Ir (Fm-3m, fcc, 295 K) was studied experimentally, and its resistivity equals 5.05 μΩ cm.